Task: give the experimental result for Si (Fd-3m, diamond, 0 K).
Answer: band gap 1.15 eV

Q: What band gap has been measured for Ga2O3 (γ, defect spinel)?
A: 5.0 eV.

Task: give the experimental result for Cs2SnP2Se6 (monoclinic).
Answer: band gap 2.06 eV

Q: What band gap has been measured for Rb3Sb (Fm-3m, cubic, Li3Bi type, p-type)?
A: 1.0 eV.